Values from experiment

Q: What unit cell has been measured for Ca2Lu8(SiO4)6O2 (P63/m, apatite)?
A: a = 9.28 Å, c = 6.68 Å.

Q: What unit cell has been measured for CuDy3SiS7 (hexagonal)?
A: a = 9.86 Å.

Task: give the experimental result for Zn2P4O12 (Cu2P4O12 type cyclotetraphosphate).
Answer: unit cell a = 11.78 Å, b = 8.302 Å, c = 9.927 Å

Q: What unit cell has been measured for Cu((UO2)3(SeO3)2O2)(H2O)8 (marthozite)?
A: a = 6.988 Å, b = 16.454 Å, c = 17.223 Å.

Task: give the experimental result for RbCN (Fm-3m, NaCl type).
Answer: unit cell a = 6.82 Å

Task: give the experimental result for NbSn2 (orthorhombic).
Answer: unit cell a = 9.852 Å, b = 5.645 Å, c = 19.126 Å

Q: What unit cell has been measured for Pb5Sb4S11 (α, monoclinic, mineral boulangerite)?
A: a = 21.554 Å.

Q: What unit cell has been measured for Zn(NH3)6Br2 (Fm-3m, K2PtCl6 type (J1_1))?
A: a = 10.48 Å.

Q: What unit cell has been measured for MgO (cubic)?
A: a = 4.208 Å.

Task: give the experimental result for Co3Ta (P63/mmc, C36).
Answer: unit cell a = 4.728 Å, c = 15.45 Å

Q: What unit cell has been measured for Ca2Al(OH)6Cl0.5(SO4)0.25(H2O)2.5 (R-3, Kuzel's salt)?
A: a = 5.751 Å, c = 50.419 Å.

Task: give the experimental result for V3P (Ti3P type).
Answer: unit cell a = 9.387 Å, c = 4.756 Å

Task: give the experimental result for CuGaTe2 (I-42d, chalcopyrite).
Answer: unit cell a = 6.016 Å, c = 11.927 Å

Q: What unit cell has been measured for U (β-U, 993 K)?
A: a = 10.759 Å, c = 5.656 Å.

Q: What unit cell has been measured for Co2FeAl (bulk)?
A: a = 5.73 Å.

Q: What unit cell has been measured for LiAlSi2O6 (β-spodumene)?
A: a = 7.53 Å.

Q: What unit cell has been measured for TiAl?
A: a = 3.986 Å, c = 4.085 Å.

Q: What unit cell has been measured for RhP2 (arsenopyrite, 298 K)?
A: a = 5.742 Å.

Task: give the experimental result for NaN2H3BH3 (298 K).
Answer: unit cell a = 4.974 Å, b = 7.958 Å, c = 9.292 Å

Q: What unit cell has been measured for FeSe (bulk, unstrained)?
A: a = 3.765 Å.

Task: give the experimental result for U (α orthorhombic).
Answer: unit cell a = 2.858 Å

Q: What unit cell has been measured for Ti (P6/mmm, high-pressure hexagonal, high-pressure form retained at atmospheric pressure, 298 K)?
A: a = 4.625 Å, c = 2.813 Å.

Task: give the experimental result for Mg2MnF6 (P42/mnm, rutile).
Answer: unit cell a = 4.67 Å, c = 3.11 Å

Task: give the experimental result for CoV1.5Al0.5O4 (Fd-3m, polycrystal, spinel).
Answer: unit cell a = 8.332 Å

Q: What unit cell has been measured for Cu2TiSn (Pm-3m, CsCl type)?
A: a = 2.956 Å.

Task: give the experimental result for PbS2O6(H2O)4 (hexagonal).
Answer: unit cell a = 6.341 Å, c = 6.462 Å

Task: give the experimental result for YbSm2S4 (I-43d, Th3P4 type).
Answer: unit cell a = 8.465 Å

Task: give the experimental result for Bi2.5Na0.5Ta2O9 (Aurivillius m=2, 298 K).
Answer: unit cell a = 5.476 Å, b = 5.448 Å, c = 24.971 Å

Q: What unit cell has been measured for Ca (P63/mmc, hcp, above 450 C)?
A: a = 3.98 Å, c = 6.52 Å.

Task: give the experimental result for Ni2Al3 (P-3m1, D5_13).
Answer: unit cell a = 4.03 Å, c = 4.89 Å

Q: What unit cell has been measured for TmFe11TiC (I4/mmm, ThMn12 type)?
A: a = 8.55 Å, c = 4.78 Å.

Task: give the experimental result for EuC2 (face-centred cubic).
Answer: unit cell a = 5.961 Å